Experimental results

[experimental] ZnCO3 (R-3c, smithsonite, approximate value, gem material): density = 4.35 g/cm³
[experimental] Sm6Ge2.5S14 (hexagonal, calculated from X-ray cell): density = 5.12 g/cm³
[experimental] Bi2Mo2O9 (β, observed density): density = 6.52 g/cm³
[experimental] Cs (printed as specific gravity): density = 1.873 g/cm³
[experimental] ZnSnAs2 (F-43m, sphalerite, high-temperature form): density = 5.53 g/cm³
[experimental] Ca(H2PO4)2 (triclinic, 289 K): density = 2.546 g/cm³
[experimental] NaBF4 (ferruccite): density = 2.4 g/cm³
[experimental] Ca2Be3O5 (Fm-3m): density = 2.71 g/cm³
[experimental] Sb (metallic): density = 6.684 g/cm³
[experimental] Tl (298 K): density = 11.7 g/cm³
[experimental] Ni18Bi3AsS16 (arsenohauchecornite, tetragonal, calculated from X-ray cell): density = 6.52 g/cm³
[experimental] Na2Cr4Cu4H6O20 (298 K): density = 3.57 g/cm³